Q: What Schottky barrier for electrons has been measured for CdTe (n-type, air-exposed cleaved surface, approximate, with Au)?
A: 0.9 eV.

Q: What Schottky barrier for electrons has been measured for Si (n-type, with NiSi2)?
A: 0.67 eV.

Q: What Schottky barrier for electrons has been measured for Ta2O5 (film, top electrode, with Au)?
A: 1.6 eV.

Q: What Schottky barrier for electrons has been measured for SiC (as-grown RCA-cleaned surface, ideality factor 1.34, likely thin interfacial layer, with Pd)?
A: 1.05 eV.

Task: give the experimental result for CdS ((10-10) face, with Au).
Answer: Schottky barrier for electrons 0.76 eV

Q: What Schottky barrier for electrons has been measured for Si (n-type; thin platinum silicide layer forms at interface, with Pt)?
A: 0.85 eV.

Task: give the experimental result for Si (with W, 300 K).
Answer: Schottky barrier for electrons 0.66 eV

Task: give the experimental result for Ge (typical value, clean interface, zero field, with Ag, 300 K).
Answer: Schottky barrier for electrons 0.54 eV

Task: give the experimental result for GaAs (n-type, highest reported value, with Au, 300 K).
Answer: Schottky barrier for electrons 1.05 eV

Task: give the experimental result for Si (n-type, with MoSi2).
Answer: Schottky barrier for electrons 0.64 eV